Laboratory data

| formula | bulk modulus [GPa], experimental |
|---|---|
| FeS2 (Pa-3, pyrite) | 147 |